Experimental results

Experiments find that NaHS (298 K) has a formation enthalpy of -56.5 kcal/mol.

Experiments find that PuF3 (hexagonal) has a formation enthalpy of -375 kcal/mol.

Experiment gives CrBr2 (298 K) a formation enthalpy of -72.2 kcal/mol.

Experiment gives SiC (298 K) a formation enthalpy of -15 kcal/mol.

Experiments find that Cs2O2 has a formation enthalpy of -120.5 kcal/mol.

Experiment gives NH4NCS a formation enthalpy of -20 kcal/mol.

Experiment gives FeSe (precipitated, 298 K) a formation enthalpy of -13.9 kcal/mol.

Experiment gives MoCl5 (298 K) a formation enthalpy of -126.6 kcal/mol.

Experiments find that LuCl3 (298 K) has a formation enthalpy of -234.5 kcal/mol.

Experiments find that Hg2Cl2 (298 K) has a formation enthalpy of -63.3 kcal/mol.

Experiment gives UO3 (amorphous, 298 K) a formation enthalpy of -289.6 kcal/mol.

Experiments find that KI has a formation enthalpy of -80.13 kcal/mol.